composition, source, formation enthalpy [kcal/mol]
ThOI2 (298 K), lab-measured, -237.6
TaCl4 (298 K), lab-measured, -167.7
GaCl3 (298 K), lab-measured, -125.4
"MnCl2 (R-3m, CdCl2 type)", lab-measured, -111.6
Fe2SiO4 (298 K), lab-measured, -347.3
CuAl2 (298 K), lab-measured, -9.75
K2S2O6 (trigonal), lab-measured, -413.6
Y2O3 (298 K), lab-measured, -440
V2O5 (298 K), lab-measured, -380.6
"CaSO4(H2O)0.5 (β (micro), 298 K)", lab-measured, -376.35
V3Si (298 K), lab-measured, -36.9
KOH, lab-measured, -104
Ba(H2PO4)2 (298 K), lab-measured, -749.6
CuBr (298 K), lab-measured, -25.3
"B2O3 (crystalline, 298 K)", lab-measured, -304.48
MnS (298 K), lab-measured, -47
"LiBH4 (orthorhombic, 298 K)", lab-measured, -44.1
AuSb2 (298 K), lab-measured, -4.65
"S (monoclinic, relative to rhombic sulfur, 298 K)", lab-measured, 0.075
SbI3 (298 K), lab-measured, -24
ThCl4 (298 K), lab-measured, -284.5
WC (298 K), lab-measured, -8.9
Ag2SeO4 (298 K), lab-measured, -94.7
"Mn5N2 (ζ, 298 K)", lab-measured, -48.2
SO3 (β), lab-measured, -105.2
NH4I (298 K), lab-measured, -48.39
FeSiO3 (clinoferrosilite), lab-measured, -286
Pb3(PO4)2 (298 K), lab-measured, -620.3
CaCO3 (298 K), lab-measured, -288.4
PdBr2, lab-measured, -25
"W5Si3 (tetragonal, T1, 298 K)", lab-measured, -30
"CaO (Fm-3m, NaCl type, 298 K)", lab-measured, -151.6